| composition | formation enthalpy [kcal/mol], experimental |
|---|---|
| ReO2(H2O)2 (precipitated, 298 K) | -236 |
| B2S3 (298 K) | -56.6 |
| KIO4 (298 K) | -110.1 |
| CaO (298 K) | -145 |
| PbSe (clausthalite) | -24.6 |
| HgSO4 | -165.1 |
| TaB2 (298 K) | -50 |
| Nd2O3 | -438 |